Measurements on Mo (bcc) yield a bulk modulus of 273 GPa. Measurements on CsI (from single-crystal elastic constants, 160 K) yield a bulk modulus of 13.3 GPa. By experiment, one obtains for ZnO (P63mc, wurtzite, Voigt average from measured single-crystal stiffnesses) a bulk modulus of 143 GPa. Measurements on CaCO3 (calcite, isotropic polycrystalline average) yield a bulk modulus of 74.8 GPa.